Laboratory data

- Ca2Mg14Al4(CO3)(OH)42(H2O)30 (at 589 nm, wermlandite, along c): refractive index (experimental) 1.482
- CdS (film, sputtered film, visible range): refractive index (experimental) 2.5
- (Mg0.74Fe0.26)2SiO4 (Fd-3m, spinel, natural grains in meteorite): refractive index (experimental) 1.768
- Y3Al5O12 (at 1000 nm, YAG): refractive index (experimental) 1.82
- BaB2O4 (R3c, at 1079.5 nm, β, along c): refractive index (experimental) 1.539
- CaF2 (Fm-3m, at 656.18 nm, fluorite, in air): refractive index (experimental) 1.4326
- Na3AlF6: refractive index (experimental) 1.338
- K2Mg5Fe3Al(SO4)12(H2O)18 (Fd-3c, at 589 nm, magnesiovoltaite, natural, minor Mn, Zn and Na; anomalously anisotropic, uniaxial, in the basal plane): refractive index (experimental) 1.588
- CuBr (F-43m, at 535 nm, zincblende, 298 K): refractive index (experimental) 2.16
- CsBr (at 500 nm, 298 K): refractive index (experimental) 1.709
- EuS (at 589 nm): refractive index (experimental) 2.43
- LiI (Eu-doped, lithium-6 isotope, at 470-485 nm): refractive index (experimental) 1.96
- Ba2Al4(CO3)4(OH)8(H2O)3 (Pnma, at 589 nm, dresserite, least principal value): refractive index (experimental) 1.518
- NaNO3 (at 589 nm, along c, 293 K): refractive index (experimental) 1.336
- MgSiO3 (Pbca, at 589 nm, enstatite (orthorhombic), synthetic, greatest principal value): refractive index (experimental) 1.658
- Na(NH4)(PO3OH)(H2O)4 (P-1, at 589 nm, stercorite, greatest principal value): refractive index (experimental) 1.468
- SiO2 (at 632.8 nm, quartz, in the basal plane, 293 K): refractive index (experimental) 1.5426
- CaF2 (at 435 nm, Eu-doped): refractive index (experimental) 1.44
- C (Fd-3m, diamond, green light): refractive index (experimental) 2.427
- Mg3(AsO4)2(H2O)8 (at 589 nm, hoernesite, monoclinic): refractive index (experimental) 1.571
- KIO4 (I41/a, at 589 nm, tetragonal, H0_4, in the basal plane): refractive index (experimental) 1.62
- FeO(OH) (Pnma, at 589 nm, goethite, middle principal value): refractive index (experimental) 2.401
- KAlSi3O8 (P-1, at 589 nm, microcline, natural, Pontiskalk, least principal value): refractive index (experimental) 1.5178
- NaFe3(SO4)2(OH)6 (R-3m, at 589 nm, natrojarosite, along c): refractive index (experimental) 1.75
- TlCl (at 750 nm, thin-film databook value): refractive index (experimental) 2.2
- NiSeO4(H2O)6 (at 486 nm, along c): refractive index (experimental) 1.5196
- Pb4(SO4)(CO3)2(OH)2 (at 589 nm, leadhillite, single tabulated index): refractive index (experimental) 2
- MgO (at 365.015 nm, periclase, 296.45 K): refractive index (experimental) 1.7719
- BaTiO3 (at 514 nm, in the basal plane): refractive index (experimental) 2.44
- ZnCO3 (R-3c, at 589 nm, calcite type, along c): refractive index (experimental) 1.621
- CaCO3 (R-3c, at 431 nm, calcite, in the basal plane): refractive index (experimental) 1.68
- MgF2 (at 150 nm, along c): refractive index (experimental) 1.49